Values from experiment

Q: What unit cell has been measured for Al2O3 (chi, hexagonal, hexagonal cell assignment, longer c-axis cell)?
A: c = 13.44 Å.

Task: give the experimental result for KAlO2 (cubic, high-cristobalite related).
Answer: unit cell a = 7.69 Å

Task: give the experimental result for Hf (α).
Answer: unit cell a = 3.195 Å, c = 5.051 Å

Task: give the experimental result for Yb2Fe3Si5 (P4/mnc, Sc2Fe3Si5 type).
Answer: unit cell a = 10.36 Å, c = 5.385 Å

Task: give the experimental result for Ca10(PO4)6CO3(H2O) (carbonate-apatite, apatite type).
Answer: unit cell a = 9.436 Å, c = 6.883 Å

Task: give the experimental result for (NH4)0.4Fe1.05(H2O)2BP2O8(H2O)0.6 (hexagonal, first modification).
Answer: unit cell a = 9.483 Å, c = 15.697 Å

Q: What unit cell has been measured for SrSn (CrB type)?
A: a = 5.045 Å, b = 12.04 Å, c = 4.494 Å.

Q: What unit cell has been measured for NH4Al(SO4)2 (P321, H3_2 (KAl(SO4)2 type))?
A: a = 4.72 Å, c = 8.23 Å.

Q: What unit cell has been measured for Na2CaMg(PO4)2 (brianite)?
A: a = 13.38 Å, b = 5.23 Å, c = 9.13 Å.

Q: What unit cell has been measured for NiSbS (F1 type (cubic))?
A: a = 5.9 Å.

Q: What unit cell has been measured for NaMnF4(H2O)2?
A: a = 8.166 Å, b = 6.771 Å, c = 4.968 Å.

Q: What unit cell has been measured for BaTiO3 (average lattice constant, pseudocubic, 298 K)?
A: a = 4.004 Å.

Task: give the experimental result for Ni(H2O)6SiF6 (S6_1).
Answer: unit cell a = 9.27 Å, c = 9.52 Å

Q: What unit cell has been measured for Tl2Ba2Ca3Cu4O12 (I4/mmm)?
A: a = 3.85 Å, c = 41.94 Å.

Task: give the experimental result for Pr(OH)2Cl (1s monoclinic).
Answer: unit cell a = 6.211 Å

Task: give the experimental result for TiH1.65 (γ (fcc), 298 K).
Answer: unit cell a = 4.405 Å

Task: give the experimental result for SnTa2O6 (thoreaulite).
Answer: unit cell a = 17.14 Å, b = 4.865 Å, c = 5.548 Å

Q: What unit cell has been measured for Be4TeO7 (F-43m, powder, cubic)?
A: a = 7.577 Å.

Task: give the experimental result for Cu0.2PbMo6S8.
Answer: unit cell a = 9.267 Å, c = 11.49 Å

Task: give the experimental result for NdNi4B (orthorhombic, 300 K).
Answer: unit cell a = 5.052 Å, b = 6.974 Å, c = 26.251 Å

Task: give the experimental result for Nb3SnH (Pm-3n, Cr3Si type).
Answer: unit cell a = 5.34 Å

Task: give the experimental result for Dy (P63/mmc, hcp, average of several determinations, 298 K).
Answer: unit cell a = 3.592 Å, c = 5.652 Å

Task: give the experimental result for Na2Ni3(OH)2(PO4)2.
Answer: unit cell a = 14.259 Å, b = 5.695 Å, c = 4.933 Å

Q: What unit cell has been measured for Mn5(SO4)(OH)8 (triclinic)?
A: a = 7.55 Å, b = 8.556 Å, c = 8.606 Å.